formula, source, superconducting temperature [K]
"Nd1.85Ce0.15CuO4 (tetragonal T'-phase, maximum reported Tc)", lab-measured, 25
"Re3Si5Y2 (Fe3Sc2Si5 type, tP40)", lab-measured, 1.8
TmBa2Cu3O7 (oxygen content approximate), lab-measured, 92
Nb3Ge (amorphous), lab-measured, 3.9
PbTl2, lab-measured, 3.8
Al10V, lab-measured, 1.6
CeCu2Si2 (approximate), lab-measured, 0.7
"KCa2Fe4As4F2 (I4/mmm, 12442 type, maximum Tc)", lab-measured, 33
TmRh4B4, lab-measured, 9.9
"Pb (Fm-3m, fcc)", lab-measured, 7.2
"Lu2Fe3Si5 (P4/mnc, polycrystal, Sc2Fe3Si5 type)", lab-measured, 6
Re0.56Nb0.11Zr0.11Hf0.11Ti0.11 (hcp), lab-measured, 4.4